Values from experiment

formula, source, bond length [Å]
"Mo5Si3 (I4/mcm, W5Si3 type, 4b chain along c, for Mo-Mo)", measured, 2.452
"S (amorphous, plastic sulfur, for S-S)", measured, 2.08
Rb2SnBr6 (for Sn-Br), measured, 2.59
"SrS (NaCl type, for Sr-S)", measured, 3
"Ca3Sc2Si3O12 (Ia-3d, garnet, for Si-O)", measured, 1.645
"Co (ε, hcp, for Co-Co)", measured, 2.506
"Hg (solid, for Hg-Hg, 227 K)", measured, 3.005
"MgNH4PO4(H2O)6 (Pmn21, struvite, Mg-O(W4), two bonds, for Mg-O)", measured, 2.046
"Ni3P (I-4, shortest, for Ni-Ni)", measured, 2.43
"YbP5O14 (C2/c, average, 8-coordinate Yb, for Yb-O)", measured, 2.3
"KNH2 (Fm-3m, γ, for K-N)", measured, 3.05
"Pb2O3 (monoclinic, Pb(IV)-O, mean in octahedron, for Pb-O)", measured, 2.18
"Pd (polycrystal, foil, for Pd-Pd)", measured, 2.745
"Cs2CuCl2Br2 (powder, one of several inequivalent bonds, on Cu-X-X-Cu path along b, for Cu-Br, 280 K)", measured, 2.312
"SrPd3O4 (Pm-3n, powder, NaxPt3O4 type, for Pd-O)", measured, 2.059
"MnO (mean metal-ligand distance, 6-coordinate, for Mn-O)", measured, 2.22
BaO2 (for O-O), measured, 1.48
Dy (for Dy-Dy), measured, 3.499
"KXeO3F (one of three Xe-O bonds, for Xe-O)", measured, 1.76
"Mg2SiO4 (Fd-3m, gamma (spinel), mean of four bonds, tetrahedral Si site, for Si-O)", measured, 1.655
"Ca2GeO4 (Pnma, olivine type, T-O(2) bond of tetrahedron, for Ge-O)", measured, 1.783
"Ca2Mg5Si8O22(OH)2 (tremolite, mean, tetrahedral T1 site, for Si-O)", measured, 1.62
"CuCl (four-coordinate structure, for Cu-Cl)", measured, 2.35
"NiTa2O6 (P42/mnm, trirutile, shorter of two Ni-O distances, for Ni-O)", measured, 2.05